Measurements on TlGa(SO4)2(H2O)12 (at 656.3 nm, alum) yield a refractive index of 1.5035.
By experiment, one obtains for Ba(UO2)2(PO4)2(H2O)10 (at 589 nm, uranocircite II, middle principal value) a refractive index of 1.583.